[measured] LaB4 (tetragonal MB4 type, 298 K): unit cell = a = 7.324 Å, c = 4.181 Å
[measured] ZnNa(PO3)3: unit cell = a = 14.297 Å, b = 14.297 Å, c = 14.297 Å
[measured] Pt2Sn3 (P63/mmc, Pt2Sn3 type): unit cell = a = 4.334 Å, c = 12.96 Å
[measured] Bi2(TeO3)2(SeO4): unit cell = a = 8.1 Å, b = 7.484 Å, c = 14.822 Å
[measured] CaAl2Si3O10(H2O)3 (scolecite): unit cell = a = 18.509 Å, b = 18.975 Å, c = 6.527 Å
[measured] CeB4 (P4/mbm): unit cell = a = 7.202 Å, c = 4.093 Å
[measured] NiSb (P63/mmc, NiAs type, composition may deviate from nominal): unit cell = a = 3.91 Å, c = 5.13 Å
[measured] K2UO4 (I4/mmm, K2NiF4 type): unit cell = a = 4.34 Å, c = 13.1 Å
[measured] Ti2Rb(PO4)3 (R-3c, rhombohedral): unit cell = a = 8.35 Å, c = 23.43 Å
[measured] Bi (R-3m, A7, 78 K): unit cell = a = 4.535 Å, c = 11.814 Å
[measured] Ta2GaC (211 MAX phase): unit cell = a = 3.1 Å, c = 13.57 Å
[measured] C (graphite, 293 K): unit cell = a = 2.46 Å, c = 6.69 Å
[measured] KOH (monoclinic): unit cell = a = 3.93 Å, b = 3.99 Å, c = 5.72 Å
[measured] BAs (F-43m, sphalerite, 298 K): unit cell = a = 4.777 Å
[measured] KBrO3 (R3m): unit cell = a = 6.011 Å, c = 8.152 Å
[measured] PbSe (cF8): unit cell = a = 6.12 Å
[measured] BaSO4 (baryte, natural crystal, about 1% Pb on Ba site): unit cell = a = 8.884 Å, b = 5.457 Å, c = 7.157 Å
[measured] Ag2BaSnSe4 (orthorhombic): unit cell = c = 8.338 Å
[measured] Rb2CrF6 (cubic): unit cell = a = 8.51 Å
[measured] Pr2(SO4)3(H2O)8 (monoclinic): unit cell = c = 18.467 Å
[measured] UAlCo (P-62m, Fe2P type): unit cell = c = 3.966 Å
[measured] NaSH (rhombohedral, hexagonal cell, 298 K): unit cell = a = 4.46 Å, c = 9.14 Å
[measured] NbS3 (triclinic, c axis along chains): unit cell = a = 4.963 Å, b = 9.144 Å, c = 6.73 Å
[measured] HoMn2 (Fd-3m, C15 Cu2Mg type): unit cell = a = 7.5 Å